Researchers measured AuSn (298 K) and found that its standard entropy is 23.45 cal/(mol K). Researchers measured Pd4S (298.15 K) and found that its standard entropy is 43.18 cal/(mol K). Researchers measured MgO (periclase, 298 K) and found that its standard entropy is 6.44 cal/(mol K). When K (Im-3m, bcc) is measured, the standard entropy is 15.39 cal/(mol K). When AgI (II, 298 K) is measured, the standard entropy is 27.3 cal/(mol K). Researchers measured NiAl (298 K) and found that its standard entropy is 12.93 cal/(mol K). When VCl3 (298 K) is measured, the standard entropy is 31.3 cal/(mol K). Researchers measured NaBrO3 (298 K) and found that its standard entropy is 30.8 cal/(mol K). When Pt (298 K) is measured, the standard entropy is 9.95 cal/(mol K). Researchers measured Sb2O3 (cubic, 298 K) and found that its standard entropy is 30.09 cal/(mol K). Researchers measured TlBrO3 (298 K) and found that its standard entropy is 40.3 cal/(mol K). When Li2TiO3 (298 K) is measured, the standard entropy is 21.93 cal/(mol K). Researchers measured BaBr2 (298 K) and found that its standard entropy is 35 cal/(mol K). When MgMoO4 (298 K) is measured, the standard entropy is 29 cal/(mol K). Researchers measured Sb2Te3 (298 K) and found that its standard entropy is 58.4 cal/(mol K). Researchers measured Li2BeF4 (298 K) and found that its standard entropy is 31.2 cal/(mol K). Researchers measured HgI2 (298 K) and found that its standard entropy is 42.2 cal/(mol K). Researchers measured AgBr (bromargyrite, 298 K) and found that its standard entropy is 25.6 cal/(mol K). Researchers measured CeS (298 K) and found that its standard entropy is 17.61 cal/(mol K). Researchers measured SiO2 (α quartz, 298 K) and found that its standard entropy is 10 cal/(mol K). When KH2AsO4 (298 K) is measured, the standard entropy is 37.08 cal/(mol K). When CrCl2 (298.1 K) is measured, the standard entropy is 27.7 cal/(mol K). When BeS is measured, the standard entropy is 9.3 cal/(mol K). When TiCl3 (298 K) is measured, the standard entropy is 33.4 cal/(mol K). When MnSi (298 K) is measured, the standard entropy is 11.096 cal/(mol K). Researchers measured Ce2O3 (298 K) and found that its standard entropy is 36 cal/(mol K). Researchers measured CoF2 (298 K) and found that its standard entropy is 19.59 cal/(mol K). When KF(H2O)2 (298 K) is measured, the standard entropy is 37.1 cal/(mol K). Researchers measured ThOCl2 (298 K) and found that its standard entropy is 29.5 cal/(mol K). Researchers measured NiF2 (298 K) and found that its standard entropy is 17.69 cal/(mol K). Researchers measured Ba(ReO4)2(H2O)4 (298 K) and found that its standard entropy is 90 cal/(mol K). When Ca2Fe2O5 (298 K) is measured, the standard entropy is 45.12 cal/(mol K).